{"formula": "RuO4", "source": "lab-measured", "melting point [K]": 298}